YOs3B2 is metallic, so its energy gap is 0 eV.

ThOs3B2 is a metallic conductor, and has no energy gap.